Values from experiment

K2NaZnB5O10 (monoclinic) by measurement -> unit cell a = 7.924 Å, b = 12.805 Å, c = 18.962 Å